Values from experiment

CdCl2(H2O)2.5 (298 K) by measurement -> formation enthalpy -1129 kJ/mol
KF (Fm-3m, B1, 298 K) by measurement -> formation enthalpy -568.61 kJ/mol
Pt2Si (298 K) by measurement -> formation enthalpy -213 kJ/mol
Ni0.5Pt0.5 (298 K) by measurement -> formation enthalpy -9.263 kJ/mol
ZnS (precipitated) by measurement -> formation enthalpy -185 kJ/mol
Se (monoclinic, relative to trigonal Se, 298.15 K) by measurement -> formation enthalpy 2.14 kJ/mol
KN3 by measurement -> formation enthalpy -1.3 kJ/mol
CaC2 (298 K) by measurement -> formation enthalpy -58.99 kJ/mol
CeBr3 (P63/m, 298.15 K) by measurement -> formation enthalpy -882.82 kJ/mol
Ni2Al3 (hexagonal, 298 K) by measurement -> formation enthalpy -282.4 kJ/mol
PbO (massicot, orthorhombic, 298 K) by measurement -> formation enthalpy -217.9 kJ/mol
Pb(NO3)2(NH3)6 by measurement -> formation enthalpy -977.8 kJ/mol
Ca3V2O8 (298 K) by measurement -> formation enthalpy -3782.5 kJ/mol
CaSiF6 (tetragonal, 298.15 K) by measurement -> formation enthalpy -2824 kJ/mol
NaHSO4 (298 K) by measurement -> formation enthalpy -1130 kJ/mol
Co0.68Al0.32(OH)2(CO3)0.16(H2O)0.779 (hydrotalcite, 298 K) by measurement -> formation enthalpy -1044.2 kJ/mol
MgTiO3 (geikielite, rhombohedral, 298 K) by measurement -> formation enthalpy -1573 kJ/mol
NbFe2 (298 K) by measurement -> formation enthalpy -61.505 kJ/mol
WO2 (298 K) by measurement -> formation enthalpy -580 kJ/mol
FeMoO4 (298 K) by measurement -> formation enthalpy -1075 kJ/mol
KBrO4 (298 K) by measurement -> formation enthalpy -287.9 kJ/mol
SO3 by measurement -> formation enthalpy -452 kJ/mol
KBr (Fm-3m, B1, 298.15 K) by measurement -> formation enthalpy -393.8 kJ/mol
P4O10 (298 K) by measurement -> formation enthalpy -3096 kJ/mol
SnTe (298 K) by measurement -> formation enthalpy -61.3 kJ/mol
Mg2SiO4 (forsterite, 298 K) by measurement -> formation enthalpy -2174 kJ/mol
Dy2(SeO4)3(H2O)8 (298.15 K) by measurement -> formation enthalpy -5371.4 kJ/mol
CaBr2 by measurement -> formation enthalpy -677 kJ/mol
CuI (marshite, 298 K) by measurement -> formation enthalpy -67.8 kJ/mol
BaS (298 K) by measurement -> formation enthalpy -485 kJ/mol
UN1.59 (α, 298.15 K) by measurement -> formation enthalpy -379.2 kJ/mol
LaI3 (298 K) by measurement -> formation enthalpy -666.93 kJ/mol